Values from experiment

[experimental] TbMn2O5 (Mn3+/Mn4+ spin ordering): Néel temperature = 43 K